Table 4. Forbidden gap of some solids
Material	$E_g$ (eV)
Tl₂SiS₃	2.6
Tl₄SnSe₄	1.5
thallous bromide	2.68
thulium (Tm)	0